Ba₂Pt₉B₆ has no energy gap: it is a metal.

PtTl₂ has an energy gap of 0 eV. It is a metal.

MgPtSi is metallic, so its energy gap is 0 eV.

LaPt₄Ge₁₂ has no energy gap: it is a metal.